According to lab measurements, Pd (dilute alpha-phase Pd-H, for H) has an activation energy of diffusion of 22.19 kJ/mol.
In the laboratory, Na (bcc, divacancy term of two-exponential fit, for Na) shows an activation energy of diffusion of 44 kJ/mol.
According to lab measurements, Ti (P63/mmc, α, hexagonal close-packed, ultra-pure, for Al, in the basal plane, 935 to 1140 K) has an activation energy of diffusion of 329 kJ/mol.
According to lab measurements, Fe0.94Zn0.06 (interdiffusion, for Zn, 1068 to 1169 K) has an activation energy of diffusion of 239.9 kJ/mol.
According to lab measurements, Cu0.533Zn0.467 (polycrystal, β, disordered, for Zn, 773 to 1073 K) has an activation energy of diffusion of 92.3 kJ/mol.
According to lab measurements, Cu (Fm-3m, fcc, self-diffusion, for Cu) has an activation energy of diffusion of 211 kJ/mol.
According to lab measurements, Fe0.742Mn0.258 (for Fe, 1263 to 1513 K) has an activation energy of diffusion of 277.6 kJ/mol.
In the laboratory, Na (polycrystal, for Tl, 297 to 356 K) shows an activation energy of diffusion of 42.62 kJ/mol.